Values from experiment

| formula | standard entropy [J/(mol K)], lab-measured |
|---|---|
| Tb (298 K) | 73.2 |
| CaMgSi2O6 (C2/c, diopside, assessed for consistency with phase equilibria, 298 K) | 142.5 |
| Sb2Se3 (Pnma, 298 K) | 212.1 |
| Mg2Cu (orthorhombic, 298 K) | 92.3 |
| CuSO4(H2O)5 (298 K) | 280 |
| Na2CO3 (298 K) | 138.8 |
| NaBr(H2O)2 (298 K) | 179 |
| PbMoO4 (298.15 K) | 166.1 |
| Er (hexagonal) | 73 |
| AgTlTe2 (298 K) | 199.9 |
| WCl6 (α, 298 K) | 234 |
| FeB (orthorhombic, 298.15 K) | 27.7 |
| BeO (alpha, 298.15 K) | 13.77 |
| HgTe (F-43m, sphalerite, 298 K) | 111.5 |
| NaBO2 (R-3c, trigonal, 298 K) | 73.53 |
| FeTiO3 (R-3, ilmenite, 298.15 K) | 108.9 |
| SrSiO3 (C2, monoclinic, 298 K) | 96.7 |
| PbSO4 (orthorhombic, 298 K) | 148.56 |
| Na2Ti3O7 (298 K) | 233.89 |
| Fe2TiO4 (ulvospinel, 298 K) | 185.45 |
| ICl3 (P-1, 298 K) | 169 |
| HfF4 (monoclinic) | 111 |
| CoCl2 (hexagonal, 298 K) | 106.3 |
| In2Se3 (298.15 K) | 201.3 |